According to lab measurements, Sr2.4Ca0.6Ti2O7 (ceramic, at microwave frequency) has a static permittivity of 58.
In the laboratory, SiO2 (amorphous, fused silica, at 1 MHz, 298 K) shows a static permittivity of 3.7.
According to lab measurements, BeO (at 1 GHz) has a static permittivity of 6.7.
According to lab measurements, Gd3Ga5O12 (Ia-3d, garnet, 298 K) has a static permittivity of 12.08.
According to lab measurements, CaO (Fm-3m, rocksalt) has a static permittivity of 11.1.
According to lab measurements, Pb3MgNb2O9 (ceramic, perovskite, 298 K) has a static permittivity of 12600.
According to lab measurements, Y2O3 (film, reactively sputtered, 100-200 nm thick) has a static permittivity of 11.5.
In the laboratory, CaLi0.2333Nb0.4667Ti0.3O3 (ceramic, microwave frequency, oxygen-deficient (O3-delta)) shows a static permittivity of 45.
In the laboratory, Li3.04Mg2NbO6 (ceramic, microwave frequency) shows a static permittivity of 15.8.
According to lab measurements, Ca0.3Li0.35Sm0.35TiO3 (ceramic, at microwave frequencies) has a static permittivity of 114.
According to lab measurements, ZrSiO4 (zircon) has a static permittivity of 8.6.
In the laboratory, Li2.12Mg3ZrO6 (ceramic, microwave frequency, nominal composition with excess Li) shows a static permittivity of 12.8.
In the laboratory, SnSe (along a, 298 K) shows a static permittivity of 45.
In the laboratory, Pb(Mg0.24Nb0.48Ti0.28)O3 (perovskite, eps11 = eps22, constant stress, [001]-poled polydomain, perpendicular to poling, in the basal plane, 298 K) shows a static permittivity of 1672.
In the laboratory, Al2O3 (approximate value) shows a static permittivity of 9.
According to lab measurements, Li2MgTiO4 (ceramic, rock salt, at 9.86 GHz) has a static permittivity of 17.25.